BiPd has a bandgap of 0 eV. It is a metal.

BiLi is a metal (Eg = 0 eV).